Values from experiment

In the laboratory, ZnO (film, 6.2e+18 carriers per cm³, n-type, c-axis-oriented epitaxial film on sapphire, in the basal plane, Hall, 80 K) shows an electron mobility of 11 cm²/(V s).
In the laboratory, GaAs (film, n-type, below 1e15 net donors per cm3, highest value obtained, vapor phase epitaxy, 77 K) shows an electron mobility of 90000 cm²/(V s).
According to lab measurements, In0.72Ga0.28As0.60P0.40 (film, 3e+18 carriers per cm³, Ge-doped n-type LPE layer, nominal composition, Hall, 300 K) has an electron mobility of 1040 cm²/(V s).
In the laboratory, Ga0.472In0.528As (film, nominally undoped, n-type, epitaxial on InP, Hall, 77 K) shows an electron mobility of 43000 cm²/(V s).
In the laboratory, PbSe (300 K) shows an electron mobility of 1800 cm²/(V s).
In the laboratory, Si (amorphous, film, hydrogenated a-Si:H, phosphorus-doped, Hall) shows an electron mobility of 0.06 cm²/(V s).
According to lab measurements, Cd2SnO4 (Fd-3m, film, 5.5e+20 carriers per cm³, spinel, polycrystalline, pulsed laser deposited at 500 C in O2, Hall, 298 K) has an electron mobility of 29 cm²/(V s).
In the laboratory, In2O3 (1.3e+19 carriers per cm³, as-grown from gas phase, Hall, 298 K) shows an electron mobility of 66 cm²/(V s).
According to lab measurements, CdS (film, evaporated polycrystalline film, substrate 140 C, resistivity 1900 ohm cm, thermally activated mobility, Hall, 300 K) has an electron mobility of 12 cm²/(V s).
In the laboratory, InP (film, 5.3e+15 carriers per cm³, undoped, 3 um GSMBE layer, Hall, 300 K) shows an electron mobility of 3700 cm²/(V s).
According to lab measurements, ZnO (film, 2.3e+20 carriers per cm³, Al-doped, sputtered at room temperature, annealed 400 C, Hall) has an electron mobility of 0.91 cm²/(V s).
In the laboratory, GaAs (film, low-field, high-purity n-type epitaxial layer, AsCl3 vapour-phase growth, highest value, 77 K) shows an electron mobility of 210000 cm²/(V s).
According to lab measurements, InBi (300 K) has an electron mobility of 30 cm²/(V s).
According to lab measurements, ZnS (F-43m, zinc blende, 300 K) has an electron mobility of 165 cm²/(V s).
In the laboratory, Ba7.79Ga14.81Si31.40 (clathrate, Hall, 298 K) shows an electron mobility of 10 cm²/(V s).
In the laboratory, CdSe (undoped, 300 K) shows an electron mobility of 650 cm²/(V s).